compound & method & magnetic order \\
\hline
CaFeF5 & experiment & antiferromagnetic \\
Er (0 K) & experiment & ferromagnetic \\
Ca3Fe2Si3O12 (andradite, possibly canted) & experiment & antiferromagnetic \\
NpMn2 (Fd-3m, cubic Laves phase (MgCu2 type)) & experiment & ferromagnetic \\
MnBr2(H2O)4 (P21/c) & experiment & antiferromagnetic \\
TbCu3Fe4O12 (perovskite) & experiment & antiferromagnetic \\
Mn3ZnN (4.2 K) & experiment & antiferromagnetic \\
Bi0.85Pb0.15(Fe0.925Nb0.075)O3 & experiment & antiferromagnetic \\
Nd0.45Sr0.55MnO3 (layered antiferromagnet) & experiment & antiferromagnetic \\
Cr2Ge2Te6 (bulk) & experiment & ferromagnetic \\
RbFe5(MoO4)7 (P21/m) & experiment & antiferromagnetic \\
CsCrI3 (Pbcn, β, 1.2 K) & experiment & antiferromagnetic \\
TiFe2 (P63/mmc, hexagonal Laves (MgZn2 type), Fe on 6h sites ordered, Fe on 2a sites paramagnetic) & experiment & antiferromagnetic \\
UIr4Al15 & experiment & antiferromagnetic \\
CoFe2O4 (cubic ferrite) & experiment & ferrimagnetic \\
EuB6 (stoichiometric) & experiment & ferromagnetic \\
YbRh2Si2 (I4/mmm, CeCu2Si2 type, inferred from susceptibility and specific heat, not confirmed by neutrons) & experiment & antiferromagnetic \\
TmAl2 (Fd-3m, MgCu2 type, canted, with antiferromagnetic component, Q = (1/2,1/2,1/2), 2 K) & experiment & ferromagnetic \\
Cr (Im-3m, bcc) & experiment & antiferromagnetic \\
Fe2O3 (R-3c, hematite, or weakly ferromagnetic) & experiment & antiferromagnetic \\
LaMnO3 (A-type, ferromagnetic planes coupled antiferromagnetically) & experiment & antiferromagnetic \\
URh2Si2 (collinear, polarized along c) & experiment & antiferromagnetic \\
Sn2Mn2O7 (monoclinic layered perovskite) & experiment & ferromagnetic \\
FeF3 (rhombohedral, ReO3-derived) & experiment & antiferromagnetic \\